Experimental results

Experiment gives Tl (P63/mmc, α-hcp, along c) a unit cell of c = 5.531 Å.
Experiment gives SrAl4 (I4/mmm, BaAl4 type) a unit cell of c = 11.203 Å.